Values from experiment

By experiment, one obtains for Tl3P3O9 (P21/a setting) a unit cell of a = 12.035 Å, b = 18.74 Å, c = 8.94 Å.
By experiment, one obtains for Cu2NiGeSe4 (tetragonal) a unit cell of a = 5.581 Å, c = 5.5 Å.